Reported measurements

formula, source, unit cell
"MnTe (P63/mmc, NiAs type, composition may deviate from nominal)", experimental, "a = 4.12 Å, c = 6.7 Å"
"CsMnF3 (Pm-3m, cubic perovskite (CsMnF3 II), high-pressure phase quenched to ambient conditions)", experimental, a = 4.331 Å
"CaCu5 (P6/mmm, CaCu5 type)", experimental, "a = 5.082 Å, c = 4.078 Å"
Cu2BaSnS4 (trigonal), experimental, a = 6.366 Å
Na2SO4(H2O)10 (mirabilite), experimental, "a = 11.474 Å, b = 10.356 Å, c = 12.788 Å"
"ZnTe (sphalerite, 298 K)", experimental, a = 6.102 Å
Ti2(SO4)3 (R-3), experimental, "a = 8.44 Å, c = 21.95 Å"
Na8(AlGeO4)6Cl2 (sodalite), experimental, a = 9.044 Å
"PtFe (P4/mmm, tetraferroplatinum, tetraauricupride type, C-centred tetragonal cell, Z=2)", experimental, "a = 3.85 Å, c = 3.693 Å"
FeSb2 (marcasite type), experimental, "a = 3.19 Å, b = 5.82 Å, c = 6.52 Å"
"CsAgScF6 (Fd-3m, RbNiCrF6 type)", experimental, a = 10.79 Å
"Ti0.85Mo0.15 (P6/mmm, ω, after quenching and high-pressure soaking; composition approximate)", experimental, "a = 4.587 Å, c = 2.808 Å"
"Cu1.80Fe0.05S ((FCC)2, metastable, coexisting with other modifications, 298 K)", experimental, a = 5.649 Å
"Ba24Mn11Zn11Fe156O280 (P-3m1, 76Ha)", experimental, c = 183.1 Å
"Cd0.492Mn0.508Se (P63mc, wurtzite, solid solution at the miscibility limit, equilibrated at 500-1100 C)", experimental, "a = 4.234 Å, c = 6.916 Å"
Rb3C60 (fcc), experimental, a = 14.436 Å